Experimental results

formula & method & bond length [Å] \\
\hline
Ca6Al2(OH)12(SO4)3(H2O)26 (P31c, ettringite, Al(1) site, for Al-O) & experiment & 1.92 \\
Fe3(SO4)4(H2O)14 (P-1, roemerite, Fe(2)-O(1), Fe3+ site, sulphate oxygen, for Fe-O) & experiment & 1.945 \\
SrIrO3 (Pnma, powder, orthorhombic perovskite, average in IrO6 octahedron, for Ir-O, 300 K) & experiment & 2.016 \\
NaMo4O6 (tetragonal, average within chain, for Mo-O) & experiment & 2.038 \\
K2Mo8O16 (Mo(2)-O(1'), distorted clusters, for Mo-O) & experiment & 2.044 \\
K2MoOCl5 (terminal oxo, for Mo-O) & experiment & 1.67 \\
C (hexagonal diamond, for C-C) & experiment & 1.54 \\
CrF3 (for Cr-F) & experiment & 1.9 \\
Th6Mn23 (Fm-3m, Th6Mn23 type, for Th-Th) & experiment & 3.595 \\
CaCl2 (rutile type, the other two bonds of the octahedron, for Ca-Cl) & experiment & 2.743 \\
Te (α, for Te-Te) & experiment & 2.834 \\
CaC2 (for C-C) & experiment & 1.192 \\